Experiments find that Ni0.77Fe0.23 (78% Ni, taken as weight percent, quenched, along [100], 298 K) has a saturation magnetostriction of 9.9 10⁻⁶.
Experiment gives Fe2.44Ti0.56O4 (along [100], 80 K) a saturation magnetostriction of 990 10⁻⁶.
Experiments find that Yb3Fe5O12 (Ia-3d, garnet, along [111], 196 K) has a saturation magnetostriction of -7.1 10⁻⁶.
Experiment gives Fe2O3 (powder, γ, typical recording particles) a saturation magnetostriction of -5 10⁻⁶.